Experimental results

According to lab measurements, Rh2FeGe (tetragonally distorted L2_1, c/a=1.074, 298 K) has a unit cell of a = 5.764 Å.
In the laboratory, Al4(Si2O5)2(OH)8 (kaolinite) shows a unit cell of a = 5.155 Å, b = 8.959 Å, c = 7.407 Å.
According to lab measurements, La2Zr2O7 (Fd-3m, pyrochlore) has a unit cell of a = 10.805 Å.
In the laboratory, AlF3 (hexagonal) shows a unit cell of a = 4.92 Å.